Values from experiment

[measured] Ag2Mo4O13: melting point = 536 °C